Table 7. Energy gap of some solids
Material	Eg (eV)
Tl₅Te₃	0
CuTlTe₂	0.9
PdTl₂	0
TlFeSe₂	0.68
AgTlTe₂	0.6
Tl₃TaS₄	2.6